Experimental results

SiC (6H, n-type, with Ti, 300 K) | measured | Schottky barrier for electrons 0.85 eV
Ge ((100) face, apparent, ideality factor 1.49, Ge-rich interlayer at rough interface, with NiGe) | measured | Schottky barrier for electrons 0.5 eV
SiC (P63mc, 4H, n-type, unannealed contact, with Ti) | measured | Schottky barrier for electrons 0.95 eV
Si (n-type, with ErSi2) | measured | Schottky barrier for electrons 0.39 eV